[experimental] Mo (heat of sublimation to atoms): cohesive energy = 6.8 eV per atom